In the laboratory, Zn (P63/mmc, hcp, for Zn, along c) shows an activation energy of diffusion of 21.8 kcal/mol. According to lab measurements, Ti (polycrystal, β, low-energy term of two-exponential fit, for P, 1218 to 1873 K) has an activation energy of diffusion of 24.1 kcal/mol. In the laboratory, Fe0.9653Al0.0347 (polycrystal, for Fe) shows an activation energy of diffusion of 59 kcal/mol. According to lab measurements, Na (Im-3m, bcc, for Na) has an activation energy of diffusion of 10 kcal/mol. In the laboratory, Zn (for Zn, in the basal plane, 573 to 673 K) shows an activation energy of diffusion of 25.4 kcal/mol. According to lab measurements, Tl (hcp, for Au, along c, 363 to 493 K) has an activation energy of diffusion of 2.8 kcal/mol. In the laboratory, U (Im-3m, polycrystal, γ, for U, 1073 to 1343 K) shows an activation energy of diffusion of 28.5 kcal/mol. According to lab measurements, Fe0.9Ni0.1 (Fm-3m, gamma, chemical interdiffusion, for Ni, 1273 to 1563 K) has an activation energy of diffusion of 76.2 kcal/mol. According to lab measurements, Ti0.85Nb0.15 (for Nb, 1153 to 1533 K) has an activation energy of diffusion of 39.3 kcal/mol. According to lab measurements, KMg3AlSi3O10(OH)2 (phlogopite, for Ar) has an activation energy of diffusion of 57.9 kcal/mol. In the laboratory, U (Im-3m, γ, for Co) shows an activation energy of diffusion of 12.6 kcal/mol. In the laboratory, Fe (Im-3m, bcc, interstitial diffusion, for N) shows an activation energy of diffusion of 18.3 kcal/mol. In the laboratory, Zn (lattice diffusion, for Zn) shows an activation energy of diffusion of 23 kcal/mol. According to lab measurements, LiAl11O17 (β-alumina, for Li, in the basal plane, 473 to 673 K) has an activation energy of diffusion of 8.71 kcal/mol. In the laboratory, Mo (intrinsic diffusion coefficient, for Nb) shows an activation energy of diffusion of 139.1 kcal/mol. In the laboratory, Ge (for B) shows an activation energy of diffusion of 105.8 kcal/mol.